Reported measurements

[measured] Mn4N0.79 (Pm-3m, ε, cubic perovskite type, 293 K): unit cell = a = 3.844 Å
[measured] AuGa2 (Fm-3m, C1): unit cell = a = 6.076 Å
[measured] SrTiO3 (film, out-of-plane, from (004) line, film on (001) LaAlO3, 298 K): unit cell = a = 3.906 Å
[measured] AlFe (Pm-3m, powder, CsCl type): unit cell = a = 2.908 Å
[measured] NiAs3 (skutterudite): unit cell = a = 8.28 Å
[measured] RuSr2GdCu2O8 (P4/mmm, Ru1212, 298 K): unit cell = a = 3.836 Å, c = 11.563 Å
[measured] (NH4)3Ir(NO2)6 (cubic): unit cell = a = 10.73 Å
[measured] NdRbP4O12 (monoclinic, PrNH4P4O12 type): unit cell = a = 7.845 Å, b = 12.691 Å, c = 10.688 Å
[measured] PtScSi (Co2Si type): unit cell = a = 6.566 Å, b = 4.13 Å, c = 7.275 Å
[measured] MgNi2Sn (cubic, CaF2-related): unit cell = a = 6.05 Å
[measured] Cs2NaYBr6 (Fm-3m, elpasolite (cubic K2NaAlF6 type)): unit cell = a = 11.301 Å
[measured] La0.2Ca0.8MnO3 (powder, cubic perovskite, doubled pseudo-cell, 94% of Mn as Mn4+, 298 K): unit cell = a = 7.481 Å